composition, source, density [g/cm³]
LaF3 (299 K), lab-measured, 5.941
UO2 (given as specific gravity), lab-measured, 10.87
"Pb (cubic, 77 K)", lab-measured, 11.548
"PbS (Fm-3m, powder, NaCl type, 299 K)", lab-measured, 7.599
UB4, lab-measured, 9.4
"ZrC (Fm-3m, B1)", lab-measured, 6.57
"U (orthorhombic, 293 K)", lab-measured, 19
BN (hexagonal), lab-measured, 2.18
"Ti (polycrystal, commercially pure grade TA2)", lab-measured, 4.5
Na2MoO4(H2O)2 (Pbca), lab-measured, 2.566
TiCs(SO4)2(H2O)12 (298 K), lab-measured, 2.019
"K2Cd3Te4 (orthorhombic, calculated from X-ray cell, 193 K)", lab-measured, 4.93
"Al2O3 (R-3c, corundum, rounded specific gravity of mineral)", lab-measured, 4
"Cu2S (chalcocite, average for mineral)", lab-measured, 5.6
PbI2 (specific gravity), lab-measured, 6.16
NaAl(SO4)2(H2O)6 (tamarugite), lab-measured, 2.06
"Ca(B(OH)4)2 (P-1, frolovite, measured specific gravity)", lab-measured, 2.14
Pb0.2832Tl0.7168 (300 K), lab-measured, 11.7
"Mn(IO3)2 (hexagonal, from lattice constants)", lab-measured, 4.934
TiBe12, lab-measured, 2.288
"HoB6 (cubic, theoretical density)", lab-measured, 5.56
"K2Cr2O7 (α, triclinic)", lab-measured, 2.676
"NH4NO3 (Pnma, orthorhombic, stable 32 to 84 C, 313 K)", lab-measured, 1.66
Cd(OH)2, lab-measured, 4.79